## SiO2 (amorphous, film, thermal oxide on Si, 298 K)
Measured results
nanoindentation hardness: 12 GPa

## Ca10(PO4)6(OH)2 (P63/m, film, hydroxyapatite, RF-sputtered 500-800 nm film on rough Ti, Ca/P 1.79, (002) texture, 2.5 mN load)
Measured results
nanoindentation hardness: 15.2 GPa

## SiC (α, at 2 mN load, 298 K)
Measured results
nanoindentation hardness: 26.7 GPa

## Si (amorphous, film, hydrogenated a-Si:H, as-deposited)
Measured results
nanoindentation hardness: 12.3 GPa